Measured properties

Experiment gives Na1.5FePO4F (monoclinic) a unit cell of a = 13.93 Å, b = 5.201 Å, c = 11.515 Å. Experiment gives Li3AlN2 (cubic) a unit cell of a = 9.47 Å. Experiment gives KH (cubic) a unit cell of a = 5.711 Å. Experiment gives Dy (P63/mmc, hcp) a unit cell of a = 3.592 Å, c = 5.655 Å. Experiment gives Os2B5 (hexagonal) a unit cell of a = 2.91 Å, c = 12.91 Å. Experiment gives TiO2 (brookite, 298 K) a unit cell of a = 5.447 Å, b = 9.185 Å, c = 5.145 Å. Experiments find that TiCr2 (P63/mmc, MgZn2 type) has a unit cell of a = 4.921 Å, c = 7.984 Å. Experiment gives Ti4AlN3 (MAX phase) a unit cell of a = 2.98 Å, c = 23.37 Å. Experiments find that Tc (hcp) has a unit cell of a = 2.735 Å, c = 4.391 Å. Experiment gives LaCo4Sb9Sn3 (Im-3, filled skutterudite) a unit cell of a = 9.102 Å. Experiment gives BaYSi4N7 (hexagonal) a unit cell of a = 6.057 Å, c = 9.859 Å. Experiment gives Re (hexagonal, 298 K) a unit cell of a = 2.762 Å, c = 4.457 Å. Experiment gives Bi4Ti2.920Fe0.080O12.00 (layered perovskite, 298 K) a unit cell of a = 5.412 Å, b = 5.448 Å, c = 32.843 Å. Experiment gives Yb0.33TaO3 (monoclinic perovskite, monoclinic, gamma = 91.6 deg) a unit cell of a = 3.79 Å, b = 3.8 Å, c = 7.7 Å. Experiment gives CuZn(CO3)(OH)2 (rosasite, P2_1/a setting) a unit cell of a = 12.88 Å, b = 9.36 Å, c = 3.164 Å. Experiments find that Pr0.5Sr0.5MnO3 (powder, orthorhombic perovskite, 298 K) has a unit cell of a = 5.391 Å, b = 5.434 Å, c = 7.733 Å.